Laboratory data

- PbWO4 (raspite): monoclinic angle β (measured) 107.55 °
- Te2(PO4)2O: monoclinic angle β (measured) 103.68 °
- KHCO3 (kalicinite): monoclinic angle β (measured) 104.5 °
- CoBr2(H2O)2 (low-temperature monoclinic form, 77 K): monoclinic angle β (measured) 91 °
- HNO3 (submicroscopically twinned): monoclinic angle β (measured) 90 °
- NaPO3 (Kurrol's salt, monoclinic): monoclinic angle β (measured) 90.8 °
- SrB6O10(H2O)4 (tunellite): monoclinic angle β (measured) 114 °
- CaFe(SiO3)2 (diopside type, monoclinic): monoclinic angle β (measured) 104.23 °
- (NpO2)2SO4(H2O)6: monoclinic angle β (measured) 96.4 °
- Cu(HPO3H)2: monoclinic angle β (measured) 99.722 °
- K2Ca5(SO4)6(H2O)1 (gorgeyite): monoclinic angle β (measured) 113.2 °
- P4N4F8 (cyclic tetramer): monoclinic angle β (measured) 109.5 °
- MnMgSi2O6 (kanoite, natural, Mn1.02Mg0.88Fe0.10): monoclinic angle β (measured) 108.56 °
- NdPO4 (monazite, P21/n setting): monoclinic angle β (measured) 103.61 °
- K0.14Na0.78Ca1.58Fe0.63Mg3.43Al2.37Cr0.02Ti0.05Si6.61O22(OH)2 (powder, amphibole, natural crystal, microprobe composition): monoclinic angle β (measured) 104.85 °
- Zr0.9482Y0.0518O1.9741 (monoclinic, hydrothermally treated, then reheated at 1300 C in air to remove OH): monoclinic angle β (measured) 98.6 °
- Ca5Ge2.23Si0.77O11: monoclinic angle β (measured) 96.87 °
- Mg3Si2O5(OH)4 (lizardite): monoclinic angle β (measured) 90 °
- NaAl(SiO3)2 (jadeite, diopside type): monoclinic angle β (measured) 107.5 °
- IF4Sb2F11 (monoclinic): monoclinic angle β (measured) 112.7 °
- CuLu3.33Pb1.5S7 (monoclinic): monoclinic angle β (measured) 104.79 °
- Pb5S2I6 (monoclinic): monoclinic angle β (measured) 98.04 °
- Ce2Si2O7 (powder, type G (pseudo-orthorhombic, P21/n)): monoclinic angle β (measured) 90 °
- ErKP4O12(H2O)6: monoclinic angle β (measured) 90.65 °
- KLaGeSe4 (monoclinic, 115 K): monoclinic angle β (measured) 107.84 °
- Li2U3O10 (monoclinic): monoclinic angle β (measured) 121.56 °
- Au2P3: monoclinic angle β (measured) 108.4 °
- Pb19Sb13S35Cl7 (ardaite): monoclinic angle β (measured) 103.02 °
- Mn49.1Ni43.1In7.8 (polycrystal, 14M modulated monoclinic martensite, as-quenched melt-spun ribbon, 298 K): monoclinic angle β (measured) 93.61 °
- Bi6Zn2Ta4O21 (β, low-temperature form (L-BZT)): monoclinic angle β (measured) 100.38 °
- Ba0.99Eu0.01Al3Si4N9 (monoclinic): monoclinic angle β (measured) 118.84 °
- KAl2Si3BO10(OH)2 (boromuscovite 2M1): monoclinic angle β (measured) 95.59 °